Laboratory data

formula	optical gap (lab-measured) [eV]
ZnO (P63mc, film, wurtzite, doped with 1% Ni, annealed at 500 C, UV-Vis transmittance)	3.19
CdO (film, 4.4e+20 carriers per cm³, cubic, as-grown, n-type, approximate, optical transmission, 298 K)	2.6
Se (amorphous)	2.0
Na0.48Bi0.48Ba0.04TiO3 (ceramic, UV-visible)	3.08
PbTe (direct transitions, extrapolated absorption edge, optical absorption, 300 K)	0.32
CdS (powder, absorption onset at 520 nm, aqueous dispersion; same for colloids, optical absorption onset)	2.4
MoO3 (film, CVD at 200 C, annealed at 500 C, approximate, Tauc plot)	3.45
Si (amorphous, film, Tauc gap, evaporated, unhydrogenated film)	1.4
Ag2In2SiSe6 (100 K)	1.76
C0.9370B0.0351O0.0279 (amorphous, film, ta-C:B, E04 gap, 3.51 at% B, optical absorption)	1.56
LiNbO3 (film, laser-deposited in vacuum, annealed at 400 C in oxygen, optical absorption, 298 K)	3.5
Sn3O4 (powder, direct-gap Tauc plot, micron-size flowers of nanosheets, UV-Vis Tauc plot)	2.61
BiOIO3 (powder, indirect, hydrothermal photocatalyst powder, UV-vis diffuse reflectance Tauc)	3.27
MnO (Fm-3m, rocksalt, UV absorption, 300 K)	3.6
NiCr2O4 (Fd-3m, ceramic, spinel, UV-Vis absorption, 298 K)	1.8
Ge0.07GaN (P63mc, film, 1.6e+16 carriers per cm³, wurtzite, direct, n-type, sputtered at 100 C, N-deficient, UV-Vis Tauc plot, 298 K)	3.14
Al2Se3 (P63mc, wurtzite, 300 K)	3.1
CuInSe2 (film, approximate, p-type flash-evaporated film on glass, optical absorption)	1.02
BiPO4 (P21/c, powder, monoclinic, indirect, nanorods about 80 nm wide, UV-vis diffuse reflectance)	3.85
SnO2 (tetragonal, direct)	3.8
LaBa2Ta5O13N2 (powder, indirect transition, diffuse reflectance Tauc plot)	2.77
SnO2 (film, 7.3e+20 carriers per cm³, not purposely doped, high carrier density, hydrolysis-deposited)	4.6
CuInSe2 (film, direct, as-selenised at 300 C, unannealed and defect-rich, Cu/In = 0.97, Tauc plot)	1.31
SnS (film, cubic, direct, chemical bath deposited)	1.67